Laboratory data

According to lab measurements, CrOF4 has a unit cell of a = 12.3 Å, b = 5.4 Å, c = 7.3 Å. According to lab measurements, NdBiTe3 (R-3m, Bi2Te2S type) has a unit cell of a = 4.18 Å, c = 31.1 Å. According to lab measurements, Gd2O2SO4 (powder, orthorhombic) has a unit cell of c = 13 Å. According to lab measurements, TaSe2 (β, CdCl2 type) has a unit cell of a = 3.428 Å. According to lab measurements, Rb0.36Sn2.36Bi11.64Se20 (monoclinic) has a unit cell of a = 16.038 Å, b = 4.154 Å, c = 17.028 Å. In the laboratory, LuSBr (FeOCl type) shows a unit cell of a = 5.274 Å, b = 3.995 Å, c = 8.085 Å. According to lab measurements, Ag2BrNO3 has a unit cell of a = 6.846 Å, b = 5.132 Å, c = 12.823 Å. According to lab measurements, Ce2O3 (P-3m1, D5_2 type) has a unit cell of a = 3.9 Å, c = 6.05 Å. According to lab measurements, Cs0.3MoS2 (2H) has a unit cell of c = 19.606 Å. In the laboratory, Pb2SeO4 (monoclinic) shows a unit cell of a = 14.01 Å, b = 5.748 Å, c = 7.204 Å. In the laboratory, Ag2O (Pn-3, 298 K) shows a unit cell of a = 4.72 Å. According to lab measurements, Na2UF6 (β2, hexagonal) has a unit cell of a = 5.94 Å, c = 3.74 Å. In the laboratory, LaSi2 (α-GdSi2 type) shows a unit cell of a = 4.272 Å, b = 4.184 Å, c = 14.02 Å. In the laboratory, MnBi (P63/mmc, NiAs type (B8)) shows a unit cell of a = 4.31 Å, c = 6.13 Å. In the laboratory, V0.97Re0.03O2 (P42/mnm, powder, rutile, 295 K) shows a unit cell of a = 4.561 Å, c = 2.849 Å. In the laboratory, AgGaGe5Se12 (orthorhombic) shows a unit cell of b = 23.773 Å. In the laboratory, HoB5O9 (I41/acd, α) shows a unit cell of a = 8.177 Å, c = 33.453 Å. According to lab measurements, Ni1.16Mg0.84SiO4 (olivine, synthetic specimen) has a unit cell of a = 4.737 Å, b = 10.164 Å, c = 5.932 Å. In the laboratory, ThGe1.5 (orthorhombic, distorted AlB2 type) shows a unit cell of a = 6.989 Å, b = 8.432 Å, c = 8.136 Å. According to lab measurements, Sm2WO6 has a unit cell of a = 16.81 Å, b = 11.27 Å, c = 5.464 Å. In the laboratory, Cd2Re2O7 (Fd-3m, Ca2Nb2O7 type, 298 K) shows a unit cell of a = 10.226 Å. According to lab measurements, WN (delta, hexagonal) has a unit cell of a = 2.893 Å, c = 2.826 Å. According to lab measurements, Ti3Pt (Pm-3n, A15) has a unit cell of a = 5.034 Å. According to lab measurements, CuSO4(H2O)5 (chalcanthite) has a unit cell of a = 6.104 Å, b = 10.72 Å, c = 5.949 Å. According to lab measurements, Li0.78CoO2 (R-3m) has a unit cell of a = 2.815 Å, c = 14.161 Å. According to lab measurements, VC0.79H0.16 (fcc) has a unit cell of a = 4.162 Å. In the laboratory, Mn3B(PO4)(OH)6 (seamanite) shows a unit cell of c = 6.691 Å. In the laboratory, SnI4(S8)2 (orthorhombic) shows a unit cell of c = 11.41 Å. According to lab measurements, Ho2BC3 (powder, primitive tetragonal, low-temperature modification, stable at 1500 C) has a unit cell of a = 3.567 Å, c = 24.514 Å. In the laboratory, Ca9Al2V28O80(H2O)56 (I41/amd, sherwoodite) shows a unit cell of a = 28.06 Å, c = 13.56 Å. According to lab measurements, NH4I (Pm-3m, CsCl type (B2), 290 K) has a unit cell of a = 4.38 Å. In the laboratory, CaBi4Ti4O15 (ceramic, orthorhombic A21am, 0.2 wt% MnCO3 added, 298 K) shows a unit cell of a = 5.428 Å, b = 5.408 Å, c = 40.71 Å.